Table 4. Band-gap energy of some solids
Material	Eg (eV)
Rb2Hg6S7	1.55
Hg2Mg	0